Laboratory data

## TeO2 (paratellurite, 298 K)
Measured results
elastic constant C13: 21.2 GPa